{"formula": "GaN (film, donor, approximate thermal activation energy, for Si)", "source": "measured", "defect level below the conduction band [meV]": 30}